Laboratory data

[experimental] Th3Si2 (298 K): formation enthalpy = -279.6 kJ/mol
[experimental] AsI3 (R-3, D0_5, trigonal, 298 K): formation enthalpy = -58.2 kJ/mol
[experimental] Sr(NO2)2: formation enthalpy = -766 kJ/mol
[experimental] NiI2 (hexagonal): formation enthalpy = -86 kJ/mol